Experimental results

In the laboratory, Am (β, 293 K) shows a density of 13.65 g/cm³.

According to lab measurements, Sn (approximate mean of several sources) has a density of 7.35 g/cm³.

In the laboratory, ZnF2 (tetragonal) shows a density of 4.95 g/cm³.

In the laboratory, FeTiO3 (R-3, ilmenite, 298 K) shows a density of 4.788 g/cm³.

According to lab measurements, K3Co(CN)6 has a density of 1.9 g/cm³.

According to lab measurements, InSb has a density of 5.8 g/cm³.

In the laboratory, P (red) shows a density of 2.19 g/cm³.

According to lab measurements, Co2TiO4 (cubic crystals) has a density of 5.1 g/cm³.

According to lab measurements, NaNO3 (298 K) has a density of 2.3 g/cm³.

In the laboratory, Pb (polycrystal, cast, commercial) shows a density of 11.38 g/cm³.

In the laboratory, VB2 (hexagonal) shows a density of 5.05 g/cm³.

In the laboratory, Al (polycrystal, 99.5% Al, 293 K) shows a density of 2.7 g/cm³.

According to lab measurements, Os2Ge3 (Pbcn, orthorhombic Ru2Ge3 type, X-ray density) has a density of 12.82 g/cm³.

In the laboratory, NaV2O4F (Pmmn, X-ray density from lattice constants) shows a density of 3.52 g/cm³.

In the laboratory, Cu2As2O7(H2O)3 (geminite, calculated from X-ray cell) shows a density of 3.71 g/cm³.

According to lab measurements, ReP2 (cubic) has a density of 8.83 g/cm³.

According to lab measurements, Cu2Ce2(UO2)(CO3)5(OH)2(H2O)1.5 (P6/mmm, astrocyanite-(Ce), measured specific gravity; natural, Nd-bearing) has a density of 3.8 g/cm³.

In the laboratory, NiS2 (vaesite) shows a density of 4.45 g/cm³.

In the laboratory, MgSb2O6 (P42/mnm, byströmite, calculated from X-ray cell) shows a density of 5.99 g/cm³.

According to lab measurements, YbSI (hexagonal) has a density of 5.6 g/cm³.

In the laboratory, CdSnAs2 (I-42d, chalcopyrite, 298 K) shows a density of 5.716 g/cm³.

In the laboratory, AgBr (bromyrite) shows a density of 6.5 g/cm³.

According to lab measurements, CaMgSiO4 (monticellite (olivine type)) has a density of 3.06 g/cm³.

According to lab measurements, Bi4TeS2 (R-3m, joséite) has a density of 8.23 g/cm³.